Cr (averaged over directions, 100 K) by measurement -> linear thermal expansion coefficient 2.25 10⁻⁶/K
Si (Fd-3m, A4, 298 K) by measurement -> linear thermal expansion coefficient 2.53 10⁻⁶/K
KI (Fm-3m, rock-salt, 4 K) by measurement -> linear thermal expansion coefficient 0.018 10⁻⁶/K
Ba3Bi2(BO3)4 (along c, 973 K) by measurement -> linear thermal expansion coefficient 7 10⁻⁶/K
C (graphite, along a, 298 K) by measurement -> linear thermal expansion coefficient -1.5 10⁻⁶/K
Ni3Sn4 (298 K) by measurement -> linear thermal expansion coefficient 13.7 10⁻⁶/K
PuO2 (Fm-3m, CaF2 type, 298 K) by measurement -> linear thermal expansion coefficient 7.8 10⁻⁶/K
Cr2O3 (R-3c, corundum) by measurement -> linear thermal expansion coefficient 8.6 10⁻⁶/K
ZrO2 (monoclinic, along a, 777 K) by measurement -> linear thermal expansion coefficient 7.5 10⁻⁶/K
La0.65Ca0.35CrO3 by measurement -> linear thermal expansion coefficient 10.8 10⁻⁶/K
YBa2Cu3O7 (ceramic, 65% dense, in air, from fit to data, 298 to 500 K) by measurement -> linear thermal expansion coefficient 11.36 10⁻⁶/K
CaMn0.9Nb0.1O3 (Pnma, powder, orthorhombic perovskite, in air, average from cube root of cell volume, may include chemical expansion, 298 to 1173 K) by measurement -> linear thermal expansion coefficient 13.8 10⁻⁶/K
SiO2 (amorphous, fused silica, 273 to 473 K) by measurement -> linear thermal expansion coefficient 0.58 10⁻⁶/K
La0.8Sr0.2Co0.2Fe0.8O3 (373 to 1273 K) by measurement -> linear thermal expansion coefficient 15.1 10⁻⁶/K
ZnSe (CVD, Raytheon Raytran, 163 K) by measurement -> linear thermal expansion coefficient 5.6 10⁻⁶/K
UN (cubic, 300 to 700 K) by measurement -> linear thermal expansion coefficient 9.3 10⁻⁶/K
Mg (polycrystal, hot-extruded, 0.12% porosity) by measurement -> linear thermal expansion coefficient 29.1 10⁻⁶/K
PbTe (altaite, 298 K) by measurement -> linear thermal expansion coefficient 22.1 10⁻⁶/K
LaTaO4 (layered perovskite) by measurement -> linear thermal expansion coefficient 5.33 10⁻⁶/K
CaF2 (300 K) by measurement -> linear thermal expansion coefficient 18.8 10⁻⁶/K
W (bcc, 294 K) by measurement -> linear thermal expansion coefficient 3.96 10⁻⁶/K
Be (hexagonal, 293 K) by measurement -> linear thermal expansion coefficient 11.5 10⁻⁶/K
Rh (293 to 323 K) by measurement -> linear thermal expansion coefficient 8.1 10⁻⁶/K
KCl (Fm-3m, cubic, 288 to 298 K) by measurement -> linear thermal expansion coefficient 33.7 10⁻⁶/K
Mo by measurement -> linear thermal expansion coefficient 4.99 10⁻⁶/K
CaCO3 (aragonite, from polynomial fit to data, along a, 273 K) by measurement -> linear thermal expansion coefficient 9.87 10⁻⁶/K
HfO2 (ceramic, monoclinic, mean up to the upper temperature) by measurement -> linear thermal expansion coefficient 5.8 10⁻⁶/K
Zn (polycrystal, chill-cast, mean over range, 293 to 473 K) by measurement -> linear thermal expansion coefficient 33.5 10⁻⁶/K
Al2TiO5 (along c) by measurement -> linear thermal expansion coefficient -1.4 10⁻⁶/K
SiO2 (amorphous, 373 K) by measurement -> linear thermal expansion coefficient 0.5 10⁻⁶/K
TaB2 (along c, 1273 to 2573 K) by measurement -> linear thermal expansion coefficient 8.4 10⁻⁶/K
Pb (fcc, room temperature or 0-100 C mean) by measurement -> linear thermal expansion coefficient 29.4 10⁻⁶/K